Laboratory data

## Hf (hcp)
Experimental results
superconducting temperature: 0.128 K

## LuMo6S8 (R-3, Chevrel phase, rhombohedral)
Experimental results
superconducting temperature: 2 K

## Nb10Mo35Ru35Rh10Pd10 (hexagonal)
Experimental results
superconducting temperature: 5.58 K

## Nb0.9934Sn0.0066 (Nb-base solid solution)
Experimental results
superconducting temperature: 8.8 K

## YBa2Cu3O7 (approximate plateau value for oxygen deficiency 0.0 to 0.1)
Experimental results
superconducting temperature: 90 K

## Tl (P63/mmc, hcp)
Experimental results
superconducting temperature: 2.39 K

## Tl2Ba2CaCu2O8 (ceramic, Tl-2212, onset, approximate)
Experimental results
superconducting temperature: 110 K

## CsOs2O6 (β-pyrochlore)
Experimental results
superconducting temperature: 3.3 K

## Rb3C60
Experimental results
superconducting temperature: 30.7 K

## Tl2Ba2CaCu2O8 (film, Tl-2212, 100 nm thick, dc sputtered, on (001) LaAlO3)
Experimental results
superconducting temperature: 105 K

## La (film, highest value, enhanced by optimised thin-film deposition)
Experimental results
superconducting temperature: 6.7 K

## Tl2Ba2Ca2Cu3O10 (2223)
Experimental results
superconducting temperature: 125 K

## Bi2Sr2CaCu2O8 (Bi2212, oxygen content not measured, near 8)
Experimental results
superconducting temperature: 88 K

## W60Re40 (Pm-3n, film, A15, composition approximate)
Experimental results
superconducting temperature: 11 K

## Pd4Se (P-421c)
Experimental results
superconducting temperature: 0.42 K

## La1.9Sr0.1CuO4 (zero field, underdoped)
Experimental results
superconducting temperature: 29 K

## Re (P63/mmc, A3)
Experimental results
superconducting temperature: 1.697 K

## La1.85Ca0.15CuO4 (onset)
Experimental results
superconducting temperature: 20.6 K

## BaFe2(As0.7P0.3)2
Experimental results
superconducting temperature: 30 K

## VRu (B-2)
Experimental results
superconducting temperature: 5 K

## Nb3Al (Pm-3n, A15, wire, rapidly quenched and transformed from bcc solid solution)
Experimental results
superconducting temperature: 17.9 K

## HgBa2Ca2Cu3O8 (polycrystal, Hg-1223, maximum after oxygen annealing, approximate, Hg-deficient, carbon-contaminated)
Experimental results
superconducting temperature: 132 K

## YBa2Cu3O6.4
Experimental results
superconducting temperature: 33 K

## YBa2Cu3O7 (ceramic, oxygen content 7-delta)
Experimental results
superconducting temperature: 90 K